compound & method & bond length [Å] \\
\hline
PdSb2 (pyrite type, for Sb-Sb, 298 K) & experiment & 2.9 \\
CoSO4(H2O)6 (shortest metal-oxygen distance in octahedron, for Co-O) & experiment & 2 \\
NaCrSi2O6 (ureyite, average metal-oxygen distance, for Cr-O) & experiment & 2 \\
P (black phosphorus, in-plane bond, for P-P) & experiment & 2.2 \\
AgInSe2 (I-42d, chalcopyrite, for In-Se) & experiment & 2.6 \\
Al13Cr4Si4 (α, for Si-Cr) & experiment & 2.4 \\
DyBr3 (for Dy-Br) & experiment & 2.8 \\
AlSb (F-43m, zincblende, from lattice constant, for Al-Sb, 298 K) & experiment & 2.7 \\
Mo65Ge35 (amorphous, from Mo edge, for Mo-Ge, 298 K) & experiment & 2.6 \\
KIO3 (R3m, rhombohedrally distorted perovskite, for I-O, 298 K) & experiment & 1.8 \\
FeSi2 (Cmce, OsSi2 type, shortest of several Fe-Si distances, for Fe-Si, 298 K) & experiment & 2.3 \\
V2O5 (shortest of several distances, for V-O) & experiment & 1.6 \\